Experiments find that V3O7 (high-temperature fit, uncertainty 5 K) has a Curie-Weiss temperature of 10 K.

Experiments find that Lu0.976Ho0.024Ni2B2C (Curie-Weiss fit above 250 K, along c) has a Curie-Weiss temperature of -35 K.

Experiments find that CeAs (Fm-3m, NaCl type) has a Curie-Weiss temperature of -8 K.

Experiment gives DyNiSn (Pnma, TiNiSi type) a Curie-Weiss temperature of -1 K.

Experiment gives CeAl (CeAl type) a Curie-Weiss temperature of -19 K.

Experiment gives EuO (insulating, y about 0.000 in Eu(1+y)O) a Curie-Weiss temperature of 76.9 K.

Experiment gives VBr3 (R-3, BiI3 type, 90 to 293 K) a Curie-Weiss temperature of -20 K.

Experiment gives NpPd3 (P63/mmc, TiNi3 type) a Curie-Weiss temperature of -40 K.